Band gap
- plutonium beryllide: 0 eV
- PuRu₂: 0 eV
- PuGa₃: 0 eV
- Rb₂Ag₂GeSe₄: 1.83 eV